Laboratory data

SiC (cubic) | experimental | elastic constant C44 256 GPa
Te | experimental | elastic constant C44 31.8 GPa
SiO2 (α, 298 K) | experimental | elastic constant C44 58.17 GPa
Ca6Al2(SO4)3(OH)12(H2O)26 (ettringite) | experimental | elastic constant C44 11 GPa